compound	effective paramagnetic moment (experimental) [μB]
HoFe4P12 (Im-3, filled skutterudite, for Ho)	10.4
K3Fe(CN)6 (from magnetic susceptibility of the solid, for Fe)	2.4
MgCr2O4 (spinel, for Cr)	3.84
Fe5Si3 (P63/mcm, Mn5Si3 type, for Fe)	2.4
V4O7 (low-temperature phase, between 40 and 250 K, for V)	0.699
MnPS3 (for Mn)	5.98
NH4V(SO4)2(H2O)12 (for V, 300 K)	2.8
UCu5 (for U)	2.3
UAl0.4Ni4.6 (F-43m, UNi5 type, for U)	3.38
GdCo2Si2 (I4/mmm, for Gd)	8.3
LaSrAlO4 (K2NiF4 type, dilute Ni(III) substituting Al, extrapolated to infinite dilution, low spin, temperature independent, for Ni)	1.78
CoO (Fm-3m, for Co)	4.96
PrOs4As12 (skutterudite, per formula unit, Curie-Weiss fit without Pauli term, for Pr, 50 to 300 K)	3.81
Mn(OH)2 (for Mn)	6.06
NiCl2 (Curie-Weiss fit above 540 K, for Ni)	3.47
UPt (Cmcm, CrB type, approximate, for U)	3.4
HoH2.62 (hexagonal, hcp Ho sublattice, for Ho)	9.8
CsNiF3 (P63/mmc, hexagonal BaNiO3 type, for Ni)	3.6
CoGaRhO4 (Fd-3m, spinel, quenched from 1073 K, for Co)	4.79
SrRuO3 (Pnma, polycrystal, orthorhombic perovskite, for Ru)	2.7
K2NaTiF6 (for Ti, 298 K)	1.79
PuC (Fm-3m, NaCl type, for Pu)	2.37
Cs3TbF7 (cubic, for Tb)	7.4
ErPt2Si2 (for Er)	9.57